Experimental results

formula, source, heat capacity [J/(mol K)]
MnSO4 (298 K), experimental, 100